Experimental results

Task: give the experimental result for HgS (α (cinnabar)).
Answer: unit cell a = 4.172 Å